Values from experiment

Experiments find that ZnS (infrared) has a refractive index of 2.2.
Experiment gives SiO2 (amorphous, film, PECVD film, as deposited, low density) a refractive index of 1.42.